Experimental results

formula, source, activation energy of diffusion [eV]
V (for H), measured, 0.04306
"GaAs (fast, likely interstitial diffusion, for Cu)", measured, 0.52
"H2O (ice, self-diffusion, for H2O, 213 to 273 K)", measured, 0.61
"Co (self-diffusion, for Co)", measured, 2.9358